PbO2 (tetragonal) by measurement -> unit cell a = 4.97 Å, c = 3.4 Å
LiMnPO4 (lithiophilite, natural sample, 0.99 Li per formula unit) by measurement -> unit cell a = 4.736 Å, b = 10.432 Å, c = 6.088 Å
Cd3As2 (α, body-centered tetragonal) by measurement -> unit cell a = 12.67 Å, c = 25.48 Å
Ba(In0.5Re0.5)O3 ((NH4)3FeF6 type ordered perovskite) by measurement -> unit cell a = 8.258 Å
UO2(OH)(NH2SO3)(H2O)3 by measurement -> unit cell a = 6.125 Å, b = 17.361 Å, c = 9.054 Å
Ti5Si3 (P63/mcm, hexagonal) by measurement -> unit cell a = 7.444 Å, c = 5.143 Å
Ca2GeS4 (orthorhombic) by measurement -> unit cell a = 13.64 Å
BeO (P63mc, wurtzite, 2273 K) by measurement -> unit cell a = 2.76 Å, c = 4.47 Å